Experiments find that MgO (298 K) has a thermal conductivity of 40 W/(m K). Experiments find that Zr (1800 K) has a thermal conductivity of 30 W/(m K).